Measured properties

SiC (P63mc, (0001) face, 4H, n-type, Si face, with Ti, 395 K) | lab-measured | Schottky barrier for electrons 0.85 eV
GaAs ((100) face, MBE c(2x8) surface, with Al) | lab-measured | Schottky barrier for electrons 0.762 eV
Si ((001) face, n-type, laterally homogeneous, image-force lowering not corrected, with Au) | lab-measured | Schottky barrier for electrons 0.82 eV
Si ((100) face, epitaxial, uniform 8-fold interface, with NiSi2) | lab-measured | Schottky barrier for electrons 0.4 eV
InP (n-type, with Pd) | lab-measured | Schottky barrier for electrons 0.55 eV
GaP (n-type, chemically etched surface, with Ag, 300 K) | lab-measured | Schottky barrier for electrons 1.14 eV
Al2O3 (film, thermal oxide, counterelectrode interface, with Mg, 77 K) | lab-measured | Schottky barrier for electrons 2 eV
SiC (P63mc, (0001) face, 6H, n-type, with Cs) | lab-measured | Schottky barrier for electrons 0.57 eV